BP (crystal or theoretical maximum density) by measurement -> density 2.97 g/cm³
UO2 (Fm-3m, fluorite, theoretical full density) by measurement -> density 10.97 g/cm³
CaTiSiO5 (titanite (sphene), specific gravity, natural mineral) by measurement -> density 3.53 g/cm³
Na2In2SiS6 (monoclinic) by measurement -> density 3.065 g/cm³
Ne (Fm-3m, fcc, 4 K) by measurement -> density 1.51 g/cm³
Be2SiO4 (phenakite, V-doped) by measurement -> density 3 g/cm³
Zn (approximate, 298 K) by measurement -> density 7.14 g/cm³
MgOHF (X-ray density) by measurement -> density 2.743 g/cm³
C (diamond, 293 K) by measurement -> density 3.51 g/cm³
CuSO4(H2O)5 (chalcanthite) by measurement -> density 2.21 g/cm³
NiAl2O4 (cubic, theoretical (full) density) by measurement -> density 4.45 g/cm³
Zn(NH2)2 (powder, amorphous powder, 298 K) by measurement -> density 2.13 g/cm³
ZrB2 by measurement -> density 6.102 g/cm³
Mg38Al57Ca5 (powder, amorphous, as-milled amorphous powder, may read 1-2% low from cracks) by measurement -> density 2.25 g/cm³
MgSiO3 (P21/c, clinoenstatite, 293 K) by measurement -> density 3.18 g/cm³
Cu (listed as specific gravity) by measurement -> density 8.92 g/cm³
Np(BH4)4 (tetragonal) by measurement -> density 2.21 g/cm³
Li2ZnGeS4 (α, orthorhombic, calculated from X-ray cell) by measurement -> density 2.922 g/cm³
Fe (Im-3m, bcc, calculated from X-ray cell) by measurement -> density 7.874 g/cm³
Be3Al2Si6O18 (beryl, from specific gravity) by measurement -> density 2.72 g/cm³
MgSO4(H2O)3 (Pbca) by measurement -> density 2.082 g/cm³
Ba (Im-3m, bcc) by measurement -> density 3.62 g/cm³
KAlSiO4 (kaliophilite) by measurement -> density 2.5 g/cm³
Pd by measurement -> density 12.09 g/cm³